| compound | standard entropy [J/(mol K)], lab-measured |
|---|---|
| K2O (298 K) | 98 |
| Zr (α, 298 K) | 39 |
| LiBr(H2O) (298 K) | 110 |
| CaSiO3 (pseudowollastonite, 298 K) | 85 |